Ca (enthalpy of atomisation) by measurement -> cohesive energy 177 kJ/mol
Fe (heat of sublimation) by measurement -> cohesive energy 415.3 kJ/mol
W (bcc, enthalpy of sublimation) by measurement -> cohesive energy 858.9 kJ/mol
W (standard enthalpy of atomisation) by measurement -> cohesive energy 844 kJ/mol
La (heat of sublimation at 25 C, 298 K) by measurement -> cohesive energy 422.9 kJ/mol
Mo (sublimation enthalpy to monatomic gas at 298 K, 298 K) by measurement -> cohesive energy 658.1 kJ/mol
V2O5 (orthorhombic, atomization energy at 0 K, 0 K) by measurement -> cohesive energy 3802 kJ/mol
Li (standard enthalpy of atomisation from standard state, not 0 K) by measurement -> cohesive energy 161.5 kJ/mol